Laboratory data

GaSb (F-43m, zincblende, carrier density below 1e15 cm-3, 300 K) was studied experimentally, and its electron mobility equals 5000 cm²/(V s).
As measured, GaP (intrinsic, low impurity concentration, 500 K) is found to have an electron mobility of 80 cm²/(V s).
Ga0.47In0.53As (film, 1.1e+16 carriers per cm³, nominally undoped n-type MOCVD epilayer on InP, nearly lattice-matched, Hall, 300 K) was studied experimentally, and its electron mobility equals 9020 cm²/(V s).
As measured, InSb (zinc blende, approximate) is found to have an electron mobility of 80000 cm²/(V s).
As measured, GaN is found to have an electron mobility of 1470 cm²/(V s).
GaAs (low-field) was studied experimentally, and its electron mobility equals 8000 cm²/(V s).
As measured, Pb0.844Ag0.006Sn0.15Se (Fm-3m, 1.6e+19 carriers per cm³, rock-salt, n-type, Sb-doped, Ag counter-doped, Hall, 298 K) is found to have an electron mobility of 474 cm²/(V s).
As measured, GaAs (dopant concentration 1e18 cm-3, drift, 300 K) is found to have an electron mobility of 2400 cm²/(V s).
InSb (300 K) was studied experimentally, and its electron mobility equals 82000 cm²/(V s).
PbSe (lightly doped, 300 K) was studied experimentally, and its electron mobility equals 1400 cm²/(V s).
Ga0.47In0.53As (film, 1e+15 carriers per cm³, n-type, VPE-grown, 300 K) was studied experimentally, and its electron mobility equals 10000 cm²/(V s).
Ba7.97Ga13.9Al1.95Sn30.2 (I-43m, 3.9e+19 carriers per cm³, type-VIII clathrate, n-type, Hall, 300 K) was studied experimentally, and its electron mobility equals 45 cm²/(V s).